## BiMnO3 (P21/c, monoclinic P2_1/c, to orthorhombic Pnma, 298 K)
Lab-measured results
transition pressure: 8.5 GPa

## Bi (upper transition, not from the ambient phase, 298 K)
Lab-measured results
transition pressure: 7.7 GPa

## CsH (Pm-3m, CsCl type, to orthorhombic CrB structure)
Lab-measured results
transition pressure: 18 GPa

## Eu (mS4, to undetermined structure)
Lab-measured results
transition pressure: 37 GPa

## Tm (R-3m, distorted fcc (hR24), to monoclinic C2/m, on compression, 298 K)
Lab-measured results
transition pressure: 124 GPa

## Hf (P63/mmc, hcp (hP2-Mg type), to hP3, AlB2 type, 298 K)
Lab-measured results
transition pressure: 38 GPa

## RbF (Fm-3m, NaCl type, to CsCl type (coordination 6 to 8))
Lab-measured results
transition pressure: 3 GPa

## AgI (I, to III, 485.5 K)
Lab-measured results
transition pressure: 0.64 GPa